In the laboratory, Fe (100 K) shows a resistivity of 1.2 μΩ cm.